Experiments find that Na (295 K) has a pressure derivative of the bulk modulus of 3.63.